- Nb0.99861O0.00139 (oxygen in solid solution): superconducting temperature (lab-measured) 9.03 K
- Mo3Al (Pm-3n, A15): superconducting temperature (lab-measured) 0.6 K
- La1.76Sr0.24CuO4: superconducting temperature (lab-measured) 20 K
- TlLaSrCuO5 (zero resistance): superconducting temperature (lab-measured) 30 K
- Nb2Pd0.6Ir0.4S5 (midpoint, 50% of normal-state resistivity, nominal composition): superconducting temperature (lab-measured) 7.73 K
- AsPd2 (high-temperature phase, C22): superconducting temperature (lab-measured) 1.7 K
- YBa2Cu3O6.91: superconducting temperature (lab-measured) 92 K
- (V0.99Nb0.01)3Si (Pm-3n, Cr3Si type): superconducting temperature (lab-measured) 15.8 K
- LaPtGe (tI12): superconducting temperature (lab-measured) 3.53 K
- Nb3Al (Pm-3n, A15): superconducting temperature (lab-measured) 19 K
- V3Ga: superconducting temperature (lab-measured) 15.1 K
- HgBa2Ca2Cu3O8.37 (Hg-1223, tetragonal, optimum oxygen doping): superconducting temperature (lab-measured) 134 K
- HoMo6S8 (Chevrel phase, re-entrant, upper transition; normal again below 0.7 K): superconducting temperature (lab-measured) 1.8 K
- Y0.8Pr0.2Ba2Cu3O7: superconducting temperature (lab-measured) 78 K
- Fe0.9Al0.1Se0.85 (tetragonal PbO type, onset, approximate): superconducting temperature (lab-measured) 8.5 K
- BaTi2(Sb0.4Bi0.6)2O (onset): superconducting temperature (lab-measured) 4.5 K
- TbMo6S8: superconducting temperature (lab-measured) 1.8 K
- Bi2Sr1.8La0.2CaCu2O8.337 (ceramic, tetragonal, onset, sintered in air): superconducting temperature (lab-measured) 90 K
- Th (Fm-3m, α (fcc), zero field): superconducting temperature (lab-measured) 1.39 K
- SrPt2Bi2 (CaBe2Ge2 type): superconducting temperature (lab-measured) 2.6 K
- Zr (hexagonal): superconducting temperature (lab-measured) 0.7 K
- HoNi2B2C (I4/mmm, LuNi2B2C type): superconducting temperature (lab-measured) 8 K
- Cd2Re2O7 (alpha-pyrochlore): superconducting temperature (lab-measured) 0.97 K
- HgBa2Ca2Cu3O8 (Hg 1223): superconducting temperature (lab-measured) 135 K
- AgMo4S5: superconducting temperature (lab-measured) 8.9 K
- YBa2Cu2.95Ni0.05O6.94 (ceramic, as-synthesized, slow cooled in O2): superconducting temperature (lab-measured) 85 K
- TaC0.981: superconducting temperature (lab-measured) 9 K
- TaN (fcc): superconducting temperature (lab-measured) 10.8 K
- Ta0.335V0.335Hf0.11Zr0.11Ti0.11 (bcc): superconducting temperature (lab-measured) 4 K
- TaSi2: superconducting temperature (lab-measured) 0.353 K
- MoC (Fm-3m, α, B1, composition approximate): superconducting temperature (lab-measured) 14.3 K
- TmBaSrCu3O7 (Pmmm, multiphase sample, approximate maximum value): superconducting temperature (lab-measured) 88 K